Experimental results

Researchers measured CaCO3 (R-3c, calcite, adiabatic, isotropic average, 298 K) and found that its bulk modulus is 73.3 GPa.

Researchers measured K0.8Na0.2AlSi3O8 (hollandite, refit without decompression data, K' fixed at 4, 298 K) and found that its bulk modulus is 217 GPa.

Researchers measured Ti (β, adiabatic, just above the α-β transformation temperature) and found that its bulk modulus is 89.6 GPa.

Researchers measured MgSiO3 (ilmenite, VRH aggregate from single-crystal moduli, 298 K) and found that its bulk modulus is 212 GPa.

Researchers measured CaO (adiabatic, isotropic average, 600 K) and found that its bulk modulus is 107.6 GPa.

When PbO (massicot, isothermal) is measured, the bulk modulus is 23 GPa.

Researchers measured KCl (adiabatic, 300 K) and found that its bulk modulus is 17.8 GPa.

When Al2O3 (R-3c, corundum) is measured, the bulk modulus is 252.1 GPa.

Researchers measured Zn and found that its bulk modulus is 61.7 GPa.

Researchers measured Li and found that its bulk modulus is 12.6 GPa.

When Pt (isothermal, 298 K) is measured, the bulk modulus is 278.3 GPa.

When Re (isothermal) is measured, the bulk modulus is 350 GPa.